Ag3AsS3 (proustite, 298 K) by measurement -> elastic constant C14 0.18 GPa